Reported measurements

According to lab measurements, Al2O3 (amorphous, film) has a band gap of 7.5 eV.
In the laboratory, CdTe (F-43m, zincblende, direct, 298 K) shows a band gap of 1.5 eV.
In the laboratory, FeSi2 (Cmce, β, thermal gap from intrinsic conductivity, film and single crystal, high-temperature conductivity) shows a band gap of 0.8 eV.
In the laboratory, InAs (direct, recommended value) shows a band gap of 0.36 eV.
According to lab measurements, In2O3 (bixbyite, approximate) has a band gap of 3.0 eV.
In the laboratory, AlAs (F-43m, zincblende, indirect) shows a band gap of 2.12 eV.
According to lab measurements, CuCl (0 K) has a band gap of 3.4 eV.
According to lab measurements, WSe2 (indirect) has a band gap of 1.22 eV.
According to lab measurements, CuCl (γ, direct) has a band gap of 3.4 eV.
In the laboratory, LiGaO2 shows a band gap of 5.2 eV.
According to lab measurements, Si (low-temperature value, gap narrows on warming) has a band gap of 1.17 eV.
In the laboratory, NaLaS3 shows a band gap of 2.6 eV.
According to lab measurements, AgInTe2 (approximate) has a band gap of 1.0 eV.
In the laboratory, Li2SrGeS4 (tetragonal) shows a band gap of 3.75 eV.
According to lab measurements, In0.52Al0.192Ga0.288As (film, band-edge PL peak energy, epilayer on InP, photoluminescence, 10 K) has a band gap of 1.13 eV.
In the laboratory, Al2O3 (298 K) shows a band gap of 8.3 eV.
In the laboratory, Te (direct, 0 K) shows a band gap of 0.33 eV.
According to lab measurements, Si0.7Ge0.3 (film, relaxed layer, 6 K) has a band gap of 1.04 eV.
In the laboratory, TiO2 (anatase, approximate value) shows a band gap of 3.2 eV.
According to lab measurements, InSb (F-43m, zincblende, direct, 0 K) has a band gap of 0.25 eV.
According to lab measurements, LiInS2 (298 K) has a band gap of 3.59 eV.
In the laboratory, AgGaSe2 (I-42d, chalcopyrite, direct, 77 K) shows a band gap of 1.83 eV.
In the laboratory, CdFe2O4 (n-type electrode) shows a band gap of 2.3 eV.
In the laboratory, Al2O3 (film, ALD deposited, REELS) shows a band gap of 6.9 eV.
In the laboratory, LaCuOS (tetragonal, direct) shows a band gap of 3.14 eV.
According to lab measurements, ZnGa2Te4 has a band gap of 1.22 eV.
In the laboratory, In2O3 shows a band gap of 2.9 eV.
In the laboratory, In0.69Ga0.31As0.67P0.33 (lattice-matched to InP) shows a band gap of 0.92 eV.
In the laboratory, CuInTe2 (direct, 300 K) shows a band gap of 0.96 eV.
In the laboratory, Be0.10Mg0.34Zn0.56O (P63mc, film, wurtzite) shows a band gap of 4.5 eV.
In the laboratory, YBa2Cu3O6.1 (thermal gap, twice the intrinsic conductivity slope above 500 C, approximate oxygen content, high-temperature conductivity slope) shows a band gap of 1.24 eV.
In the laboratory, ZnO (P63mc, zincite (wurtzite), direct, 0 K) shows a band gap of 3.42 eV.